As measured, AlN (P63mc, wurtzite, at 1 kHz, along c) is found to have a static permittivity of 9.3.
As measured, Al2O3 (ceramic, at 10 GHz, 300 K) is found to have a static permittivity of 9.5.